Reported measurements

- GaAs (low concentration limit, for Zn): activation energy of diffusion (experimental) 3 eV
- Fe (for Ni, 1054 to 1173 K): activation energy of diffusion (experimental) 2.69 eV
- Ta (for O, 423 to 623 K): activation energy of diffusion (experimental) 1.1838 eV
- Sn (I41/amd, white tin, for Au, along c): activation energy of diffusion (experimental) 0.478 eV
- Ge (for As, 773 to 973 K): activation energy of diffusion (experimental) 2.41 eV
- CdS (for Au, 773 to 1073 K): activation energy of diffusion (experimental) 1.8 eV
- Mg (P63/mmc, hcp, for Mg, 775 to 906 K): activation energy of diffusion (experimental) 1.432 eV
- Si (neutral-vacancy term, intrinsic, for B): activation energy of diffusion (experimental) 3.46 eV
- ZrH1.4 (for H, 473 to 573 K): activation energy of diffusion (experimental) 0.53 eV
- ZnTe (for Te, 1000 to 1250 K): activation energy of diffusion (experimental) 3.8 eV
- KI (doped with precursor 133I, for Xe, 423 to 773 K): activation energy of diffusion (experimental) 1.03 eV
- Rb (Im-3m, bcc, for Rb): activation energy of diffusion (experimental) 0.41 eV
- InP (for Mn, 923 to 1023 K): activation energy of diffusion (experimental) 2.9 eV
- Si (interstitial oxygen, for O): activation energy of diffusion (experimental) 2.51 eV
- SiO2 (amorphous, isotope 20Ne, for Ne, 673 to 1473 K): activation energy of diffusion (experimental) 0.49 eV
- BaTiO3 (polycrystal, chemical diffusion, undoped, oxygen pressure 0.1-1 atm, for O, 1023 to 1273 K): activation energy of diffusion (experimental) 2.09 eV